- RbBr (298 K): standard entropy (measured) 25.88 cal/(mol K)
- Pr (298.15 K): standard entropy (measured) 17.49 cal/(mol K)
- TiH1.607 (298.15 K): standard entropy (measured) 7.29 cal/(mol K)
- B2O3 (polycrystal, 298 K): standard entropy (measured) 13.04 cal/(mol K)
- HfC0.968 (S(298.15 K) - S(0 K), zero-point entropy not included, 298.15 K): standard entropy (measured) 9.43 cal/(mol K)
- La (III, 298 K): standard entropy (measured) 13.7 cal/(mol K)
- Fe2TiO4 (Fd-3m, ulvöspinel, 298.15 K): standard entropy (measured) 40.36 cal/(mol K)
- TiC (S298 - S0, without zero-point entropy, 298 K): standard entropy (measured) 5.79 cal/(mol K)
- Se (black, 298 K): standard entropy (measured) 10.1 cal/(mol K)
- Bi2O3 (α, 298 K): standard entropy (measured) 36.2 cal/(mol K)
- Ag2S (298 K): standard entropy (measured) 35 cal/(mol K)
- TiO2 (anatase, 298 K): standard entropy (measured) 11.93 cal/(mol K)
- Ca3(PO4)2 (low-temperature (SOL-A), 298 K): standard entropy (measured) 56.4 cal/(mol K)
- SiC (α hexagonal, 298 K): standard entropy (measured) 3.9 cal/(mol K)
- MgTiO3 (R-3, geikielite, 298.15 K): standard entropy (measured) 17.82 cal/(mol K)
- Mo2S3 (298 K): standard entropy (measured) 27 cal/(mol K)
- LiBr(H2O)2 (298 K): standard entropy (measured) 38.8 cal/(mol K)
- SbBr3 (298 K): standard entropy (measured) 53.5 cal/(mol K)
- USi (298 K): standard entropy (measured) 15.9 cal/(mol K)
- BiOCl (298 K): standard entropy (measured) 24.5 cal/(mol K)
- La(IO3)3 (298 K): standard entropy (measured) 62 cal/(mol K)
- CaTiO3 (perovskite, orthorhombic, 298 K): standard entropy (measured) 22.4 cal/(mol K)
- MgTiO3 (geikielite, rhombohedral, 298 K): standard entropy (measured) 17.82 cal/(mol K)
- CoTiO3 (298 K): standard entropy (measured) 23.15 cal/(mol K)